| Compound | Gap (eV) |
|---|---|
| K3Ta3Si2O13 | 4.1 |
| BiCuSeO | 0.8 |